{"formula": "NiF2 (298 K)", "source": "experimental", "standard entropy [cal/(mol K)]": 17.69}